Experimental results

- CaMnO3 (perovskite, G type, 97% of Mn as Mn4+): magnetic order (measured) antiferromagnetic
- La2CuO4 (orthorhombic, spins slightly canted out of the CuO2 planes): magnetic order (measured) antiferromagnetic
- FeF2 (amorphous): magnetic order (measured) ferromagnetic
- Mn2N (P-3m1, CdI2 type): magnetic order (measured) antiferromagnetic
- NaCrSe2 (ferromagnetic Cr layers coupled antiferromagnetically): magnetic order (measured) antiferromagnetic
- CrI3 (hexagonal): magnetic order (measured) ferromagnetic
- CrSBr (bilayer and thicker flakes, ferromagnetic layers coupled antiferromagnetically): magnetic order (measured) antiferromagnetic
- CoS2 (Pa-3, C2): magnetic order (measured) ferromagnetic
- Co0.5Fe0.5S2: magnetic order (measured) ferromagnetic
- TbCrO3 (orthorhombic): magnetic order (measured) antiferromagnetic
- FeOOH (goethite, well-crystallized, 4.2 K): magnetic order (measured) antiferromagnetic
- MnF2 (P42/mnm, rutile, two-sublattice, corner and centre spins antiparallel): magnetic order (measured) antiferromagnetic
- Mn3O(SeO3)3 (C2/m, powder): magnetic order (measured) antiferromagnetic
- TbCo1.8B2: magnetic order (measured) antiferromagnetic
- Nd3Fe62B14 (Im-3m, metastable phase): magnetic order (measured) ferromagnetic
- La0.7Ca0.3MnO3 (20 K): magnetic order (measured) ferromagnetic